Values from experiment

Q: What unit cell has been measured for NiO (Fm-3m, undoped)?
A: a = 4.18 Å.